Reported measurements

compound	magnetic order (experimental)
Mn3Pt (noncollinear, becomes collinear antiferromagnetic on heating)	antiferromagnetic